Measured properties

compound & method & unit cell \\
\hline
LaFe0.97Zr0.03O3 (powder, orthorhombic perovskite, 298 K) & experiment & a = 5.59 Å, b = 7.86 Å, c = 5.56 Å \\
La2NiO4 (powder, orthorhombic, distorted K2NiF4 type) & experiment & a = 5.47 Å, b = 5.54 Å, c = 12.55 Å \\
RbIO3 (perovskite (E2_1), indexed as cubic perovskite type) & experiment & a = 4.53 Å \\
Pb5.92Bi2.06S9 (aschamalmite) & experiment & a = 13.71 Å, b = 4.09 Å, c = 31.43 Å \\